Experimental results

According to lab measurements, Cu0.37Zn0.63 (γ, chemical interdiffusion coefficient, for Zn, 648 to 923 K) has an activation energy of diffusion of 84.2 kJ/mol.
According to lab measurements, NiCr2O4 (for Ni) has an activation energy of diffusion of 271.8 kJ/mol.